Experimental results

BiMnO3 (powder, distorted perovskite, pseudotriclinic perovskite subcell, Z = 1, high-pressure synthesised, 300 K) by measurement -> unit cell a = 3.95 Å
Co (P63/mmc, hcp, 298 K) by measurement -> unit cell a = 2.505 Å, c = 4.089 Å
SiO2 (Fd-3m, high cristobalite, 1573 K) by measurement -> unit cell a = 7.15 Å
Ce (Im-3m, δ (bcc), 1003 to 1068 K) by measurement -> unit cell a = 4.12 Å
ThSi (FeB type) by measurement -> unit cell a = 5.896 Å, b = 7.88 Å, c = 4.148 Å
GaSe (layered) by measurement -> unit cell a = 3.76 Å
SmFe11Mo (I4/mmm, ThMn12 type) by measurement -> unit cell a = 8.566 Å, c = 4.778 Å
Sr2Er8Si6O26 (apatite) by measurement -> unit cell a = 9.36 Å, c = 6.81 Å
CaGe (TlI type, Amma setting) by measurement -> unit cell a = 4 Å, b = 4.58 Å, c = 10.8 Å
Cs3O (P63/mcm, hexagonal, 298 K) by measurement -> unit cell a = 8.78 Å, c = 7.52 Å
BeO (hexagonal) by measurement -> unit cell a = 2.7 Å, c = 4.384 Å
CdTl4(P3O9)2 by measurement -> unit cell a = 7.32 Å, c = 19.81 Å
Gd2Fe14B (tetragonal R2Fe14B) by measurement -> unit cell a = 8.79 Å, c = 12.09 Å
SrCd (bcc) by measurement -> unit cell a = 4.011 Å
Ca(BH4)2 (P42/m, powder, 480 K) by measurement -> unit cell a = 6.947 Å, c = 4.366 Å
UFe1.23Co0.77 (Fd-3m, MgCu2 type) by measurement -> unit cell a = 7.02 Å
FeO (Fm-3m, wustite, rock salt) by measurement -> unit cell a = 4.332 Å
CrNH4HP3O10 (α) by measurement -> unit cell a = 11.806 Å, b = 4.993 Å, c = 8.79 Å
SrPd2Ge2 (I4/mmm, powder, ThCr2Si2 type) by measurement -> unit cell a = 4.42 Å, c = 10.104 Å
PrPdP (P63/mmc, Ni2In type) by measurement -> unit cell a = 4.232 Å, c = 7.732 Å
SnTaS3 (tetragonal) by measurement -> unit cell a = 4.06 Å, c = 11.87 Å
U2Cr3Si (P63/mmc, MgZn2 type) by measurement -> unit cell a = 5.125 Å, c = 8.265 Å
NbC0.64H0.47 (fcc) by measurement -> unit cell a = 4.43 Å
Na2Hf(SO4)3(H2O)3 by measurement -> unit cell a = 7.091 Å, b = 7.791 Å, c = 22.179 Å